Reported measurements

Ni (Fm-3m, fcc, from specific heat between θ/2 and θ, calorimetric) by measurement -> Debye temperature 390 K
GaAs (calorimetric, 150 K) by measurement -> Debye temperature 359 K
Hf by measurement -> Debye temperature 254 K
Na (polycrystal, thermally cycled; partly transformed to low-temperature phase; liquid-helium temperatures, calorimetric) by measurement -> Debye temperature 154 K
Bi2S2.52Se0.29Cl0.19 (polycrystal, orthorhombic, from sound velocities, >90% dense, elastic, 298 K) by measurement -> Debye temperature 190 K
CaF2 (from Debye-type fit to thermal expansion) by measurement -> Debye temperature 474 K
Nb0.2Re0.2Zr0.2Hf0.2Ti0.2 (bcc, calorimetric) by measurement -> Debye temperature 255 K
NH4Cl (Pm-3m, CsCl type, elastic) by measurement -> Debye temperature 270 K
MnB2 (calorimetric) by measurement -> Debye temperature 632 K
Pb0.96Mn0.04Te (elastic) by measurement -> Debye temperature 159 K
Ti2AlC0.5N0.5 (211 MAX phase, calorimetric) by measurement -> Debye temperature 671 K
CsI (Pm-3m, CsCl type, 298 K) by measurement -> Debye temperature 127 K
Mg (hex) by measurement -> Debye temperature 318 K
AgBr (fitted to room-temperature data, calorimetric, 298 K) by measurement -> Debye temperature 144 K
Sn (β (white), 298 K) by measurement -> Debye temperature 170 K
CuInTe2 (low-temperature limit) by measurement -> Debye temperature 191 K
KBr (low-temperature limit, calorimetric) by measurement -> Debye temperature 173 K
MoSi2 by measurement -> Debye temperature 684 K
Ba8Cd7.6Ge38.4 (diffraction) by measurement -> Debye temperature 251 K
KBr (from low-temperature heat capacity, calorimetric) by measurement -> Debye temperature 174 K
Au (from specific heat near T = half the Debye temperature, calorimetric) by measurement -> Debye temperature 180 K
Sn (calorimetric, 298 K) by measurement -> Debye temperature 165 K
Se (amorphous, elastic) by measurement -> Debye temperature 101 K
Cl (solid, effective value at T near half the Debye temperature, calorimetric) by measurement -> Debye temperature 165 K